Experimental results

Sm3Fe5O12 (Ia-3d, garnet, 0 K) by measurement -> saturation moment per atom 0.271 μB
MnB (0 K) by measurement -> saturation moment per atom 0.97 μB
Ce2Ni7 (probably not fully saturated) by measurement -> saturation moment per atom 0.0289 μB
CrI3 (R-3, BiI3 type) by measurement -> saturation moment per atom 0.775 μB
Sr2MnReO6 (P21/c, double perovskite, at 5 T, 4.2 K) by measurement -> saturation moment per atom 0.28 μB
CuRhMnO4 (spinel) by measurement -> saturation moment per atom 0.336 μB
HoOs2 by measurement -> saturation moment per atom 2 μB
Fe0.895Au0.105 (extrapolated to 0 K) by measurement -> saturation moment per atom 2.02 μB
Nd3Co11B4 (P6/mmm) by measurement -> saturation moment per atom 0.6567 μB
Nd(Co0.56Fe0.44)9Si2 (I41/amd, polycrystal, BaCd11-derived tetragonal, 4.2 K) by measurement -> saturation moment per atom 1.276 μB
SrRuO3 (film, unbent film on mica, per Ru atom, 10 K) by measurement -> saturation moment per atom 0.24 μB
CuCr2O4 (spinel, at 7.4 kG, 4.2 K) by measurement -> saturation moment per atom 0.1 μB
Y2Ni15 by measurement -> saturation moment per atom 0.132 μB
Fe75Cr10B15 (amorphous, 5 K) by measurement -> saturation moment per atom 0.926 μB
Pt0.974Co0.026 by measurement -> saturation moment per atom 0.087 μB
LaFeO3 (Pnma, orthorhombic perovskite, weak ferromagnetic moment of canted antiferromagnet, bulk) by measurement -> saturation moment per atom 0.0088 μB